Experimental results

[experimental] Si (1e+16 carriers per cm³, majority carriers, n-type Czochralski, dopant-compensated): electron mobility = 595 cm²/(V s)
[experimental] Ga2O3 (C2/m, film, 7.4e+15 carriers per cm³, β, unintentionally doped, homoepitaxial (010) MOCVD, Hall, 300 K): electron mobility = 176 cm²/(V s)
[experimental] GaAs (1.5e+17 carriers per cm³, epitaxial, n-type, Se, Te or Sn doped, 300 K): electron mobility = 5000 cm²/(V s)
[experimental] SiC (P63mc, 4H, along a): electron mobility = 720 cm²/(V s)
[experimental] ZnO (film, 7e+20 carriers per cm³, Al and H co-doped, reactively magnetron sputtered): electron mobility = 21 cm²/(V s)
[experimental] SiC (300 K): electron mobility = 300 cm²/(V s)
[experimental] Ga0.943Ge0.057N0.988 (film, 1.6e+16 carriers per cm³, wurtzite, n-type, polycrystalline, sputtered at 100 C, 120 W, Hall): electron mobility = 33 cm²/(V s)
[experimental] Si (low-doping limit, approximate, 298 K): electron mobility = 1330 cm²/(V s)